Laboratory data

compound & method & resistivity [μΩ cm] \\
\hline
ZrTe5 (Cmcm, approximate, 298 K) & experiment & 650 \\
Ti (150 K) & experiment & 27.3 \\
Ca (polycrystal, 100 K) & experiment & 0.91 \\
Mo (273 K) & experiment & 5.03 \\
Ag (printed as dc conductivity, 293 K) & experiment & 1.63 \\
Ca70Al29.7Ag0.3 (amorphous, metallic glass) & experiment & 264 \\
Pt (conductivity, 291 K) & experiment & 10.8 \\
Y (P63/mmc, hcp, ideal resistivity, residual part subtracted, 295 K) & experiment & 58.5 \\
W (273 K) & experiment & 4.8 \\
Mg (293 K) & experiment & 4.39 \\
Sn (polycrystal, 99.98 wt% Sn, chill-cast) & experiment & 12.6 \\
Mg (hcp, electrical conductivity, 273 K) & experiment & 4.35 \\
Li0.234Cd0.766 (printed value is electrical conductivity, 323 K) & experiment & 11 \\
Bi2Sr2CaCu2O8 (in the basal plane, 300 K) & experiment & 150 \\
VC (NaCl type, 298 K) & experiment & 60 \\
Pb (528.2 K) & experiment & 42.4 \\